## (ZrO2)0.97(Y2O3)0.03 (ceramic, tetragonal, pressureless sintered)
Experimental results
Young's modulus: 205 GPa

## MnO (polycrystal, cubic, isotropic average from single-crystal data, 293 K)
Experimental results
Young's modulus: 173 GPa

## Al (commercial purity 2S)
Experimental results
Young's modulus: 71 GPa

## SiO2 (amorphous, fused silica, Berkovich unloading, Poisson's ratio assumed 0.17, 298 K)
Experimental results
Young's modulus: 71.4 GPa

## SiO2 (alpha cristobalite)
Experimental results
Young's modulus: 61.3 GPa

## Mo2N (film, fcc)
Experimental results
Young's modulus: 401 GPa

## Mo (bcc)
Experimental results
Young's modulus: 312 GPa

## Ag (cubic)
Experimental results
Young's modulus: 75.8 GPa